Reported measurements

## Pt (99.85% pure)
Measured results
Vickers hardness: 39 kgf/mm²

## Cu3Sn (ε, primary grains in Cu-70%Sn alloy, static solidification, sample bottom)
Measured results
Vickers hardness: 355.5 kgf/mm²